Task: give the experimental result for ThPd2B2C.
Answer: superconducting temperature 14 K

Task: give the experimental result for Mo0.56C0.44.
Answer: superconducting temperature 13 K

Q: What superconducting temperature has been measured for HgBa2CuO4.065 (approximate value)?
A: 90 K.

Q: What superconducting temperature has been measured for Zr2Rh?
A: 11.3 K.

Task: give the experimental result for Ta (Im-3m, bcc).
Answer: superconducting temperature 4.3 K

Q: What superconducting temperature has been measured for Bi1.6Pb0.4Sr2Ca2Cu3O10 (2223, as-prepared specimen, nominal oxygen content)?
A: 104 K.

Q: What superconducting temperature has been measured for LuC2 (tetragonal)?
A: 3.33 K.

Task: give the experimental result for RhTa3 (Pm-3n, A15).
Answer: superconducting temperature 10 K

Q: What superconducting temperature has been measured for Tl2Ba2Ca0.95Y0.05Cu2O8 (ceramic, Tl-2212, nominal cations)?
A: 106 K.

Q: What superconducting temperature has been measured for PbMo6S8 (film, sputtered film)?
A: 11.5 K.

Q: What superconducting temperature has been measured for Bi2Sr2CaCu2O8 (Bi2212, oxygen overdoped, non-ideal cation ratio)?
A: 66 K.

Task: give the experimental result for Al (fcc).
Answer: superconducting temperature 1.14 K

Q: What superconducting temperature has been measured for PbSr2CaCu2O7 (Pb-1212, highest reported, optimized doping, nominal oxygen content)?
A: 70 K.

Q: What superconducting temperature has been measured for Ca0.9Pr0.1Fe2As2 (I4/mmm, ThCr2Si2 type, resistive onset, ambient pressure; possibly filamentary, not bulk)?
A: 45 K.

Q: What superconducting temperature has been measured for Sn?
A: 3.71 K.

Q: What superconducting temperature has been measured for CaC6 (R-3m, rhombohedral, zero field)?
A: 11.4 K.